Cr₅Si₃ is a metallic conductor, and has no band gap. For SrZnSiSe₄, Eg = 1.93 eV.